In the laboratory, BaBi2Ta2O9 (ceramic, orthorhombic) shows a ferroelectric Curie temperature of 383 K.

In the laboratory, CuO (C2/c, monoclinic, spin-driven ferroelectricity) shows a ferroelectric Curie temperature of 230 K.

According to lab measurements, Bi4Ti3O12 has a ferroelectric Curie temperature of 949 K.

According to lab measurements, Mg3B7O13Cl (boracite, cubic to orthorhombic Pca2_1 transition, improper ferroelectric) has a ferroelectric Curie temperature of 538 K.

According to lab measurements, BaTiO3 (doped with 1-2% Sn) has a ferroelectric Curie temperature of 390 K.

According to lab measurements, LiCu2O2 (orthorhombic) has a ferroelectric Curie temperature of 23 K.

In the laboratory, SbSI (Pna21) shows a ferroelectric Curie temperature of 296 K.

In the laboratory, K0.95Li0.05Ta0.50Nb0.50O3 (cooling run, unpoled) shows a ferroelectric Curie temperature of 357 K.

In the laboratory, PbSc0.5Ta0.5O3 (B-site order degree S = 0.6) shows a ferroelectric Curie temperature of 292 K.

According to lab measurements, PbFe0.5Nb0.5O3 (ceramic, perovskite, diffuse non-relaxor transition, tetragonal to cubic) has a ferroelectric Curie temperature of 383 K.

According to lab measurements, SbSBr (approximate) has a ferroelectric Curie temperature of 39 K.

In the laboratory, PbCd0.24Nb0.48Ti0.28O3 (perovskite, morphotropic phase boundary composition) shows a ferroelectric Curie temperature of 653 K.

According to lab measurements, Ba2NaNb5O15 (tetragonal tungsten bronze) has a ferroelectric Curie temperature of 853 K.

According to lab measurements, Ba0.94La0.04TiO3 (ceramic) has a ferroelectric Curie temperature of 293 K.

According to lab measurements, Mg3B7O13Cl (boracite, -43m to mm2 transition, first order) has a ferroelectric Curie temperature of 538 K.

According to lab measurements, RbH2AsO4 (KDP type) has a ferroelectric Curie temperature of 110 K.

In the laboratory, SnTe (depends on hole concentration) shows a ferroelectric Curie temperature of 145 K.

In the laboratory, LiTaO3 (congruent composition) shows a ferroelectric Curie temperature of 890 K.

According to lab measurements, BiFeO3 (perovskite) has a ferroelectric Curie temperature of 1140 K.

According to lab measurements, CuInP2S6 (ferrielectric, first-order transition) has a ferroelectric Curie temperature of 315 K.

In the laboratory, KH2PO4 (approximate) shows a ferroelectric Curie temperature of 123 K.

In the laboratory, LuFeO3 (P63cm, film, hexagonal, metastable film on Al2O3(001)) shows a ferroelectric Curie temperature of 1050 K.

According to lab measurements, BaTiO3 (ceramic, mechanochemically synthesized, ZrO2 traces, at 1 MHz) has a ferroelectric Curie temperature of 368 K.

According to lab measurements, Zn0.91Li0.09O (P63mc, ceramic, wurtzite, nominal Li content 0.1, refined 0.09) has a ferroelectric Curie temperature of 470 K.

According to lab measurements, BiFeO3 (R3c, rhombohedrally distorted perovskite, bulk, approximate) has a ferroelectric Curie temperature of 1100 K.

According to lab measurements, Pb(In0.5Nb0.5)O3 (monoclinic perovskite, relaxor) has a ferroelectric Curie temperature of 363 K.

According to lab measurements, LiCuVO4 (orthorhombic) has a ferroelectric Curie temperature of 2 K.

In the laboratory, BaTiO3 shows a ferroelectric Curie temperature of 395 K.

According to lab measurements, RbH2PO4 (extrapolated onset) has a ferroelectric Curie temperature of 142 K.

According to lab measurements, MnWO4 (upper limit of multiferroic phase, lower limit 7.0 K) has a ferroelectric Curie temperature of 12 K.

In the laboratory, BaTiO3 (perovskite) shows a ferroelectric Curie temperature of 406 K.

According to lab measurements, Ni3B7O13I (boracite, cubic -43m to m'm2', simultaneous magnetic ordering) has a ferroelectric Curie temperature of 64 K.